The band gap is 0.9 eV for CuTlTe2 and 1.56 eV for TlSbS2.